Laboratory data

ZrBe13 (polycrystal, 93.5% dense, contains BeO, 1793 K) by measurement -> Young's modulus 68.94 GPa
Zr2WP2O12 (ceramic, sintered with MgO additive, about 97% dense) by measurement -> Young's modulus 74 GPa
Fe80B20 (amorphous, 293 K) by measurement -> Young's modulus 168 GPa
SiC (ceramic, hot-pressed, 3.19-3.20 g/cm3) by measurement -> Young's modulus 440 GPa
B4C (ceramic, hot pressed) by measurement -> Young's modulus 470 GPa
Be (P63/mmc, cph) by measurement -> Young's modulus 295 GPa
AlB12 (ceramic, hot pressed, minor Al2O3 and Ta2O5 phases, 1-2% porosity) by measurement -> Young's modulus 393 GPa
Ag (293 K) by measurement -> Young's modulus 76 GPa